Experimental results

According to lab measurements, Fe0.50Mn0.45Al0.05 (Fm-3m, powder, fcc, disordered alloy, nearly constant across series) has a unit cell of a = 3.63 Å.

According to lab measurements, Tm3Os4Ge13 (Pm-3n, Pr3Rh4Sn13 type) has a unit cell of a = 8.952 Å.

According to lab measurements, Ni2PSn (Ni2PSn type) has a unit cell of b = 3.589 Å.

In the laboratory, Ni2GaAs (hexagonal) shows a unit cell of c = 4.807 Å.